composition	density (measured) [g/cm³]
SnTe (cubic, 150 K)	6.5
AuSb2 (Pa-3, aurostibite, synthetic)	10
Gd2O2S (ceramic, Pr,Ce-doped)	7.3
Ag3Yb5 (I4/mcm, Cr5B3 type, X-ray density)	8.4